Laboratory data

Tl1.1Ba2Ca1.8Cu3.0O9.7 (tetragonal) | measured | unit cell a = 3.843 Å, c = 15.871 Å
CaAl2Si3O10(H2O)5.3 (cowlesite) | measured | unit cell a = 23.249 Å, b = 30.629 Å, c = 24.964 Å
Y2Ni17 | measured | unit cell a = 8.307 Å, c = 8.04 Å
ZrSiS (tetragonal) | measured | unit cell a = 3.544 Å
NiO (Fm-3m, cubic) | measured | unit cell a = 4.18 Å
MgLiAs (F-43m, C1_b) | measured | unit cell a = 6.19 Å
CsCoCl3(H2O)2 (orthorhombic) | measured | unit cell a = 8.914 Å, b = 7.174 Å, c = 11.36 Å
CdFeSnS4 (Fd-3m, spinel) | measured | unit cell a = 10.61 Å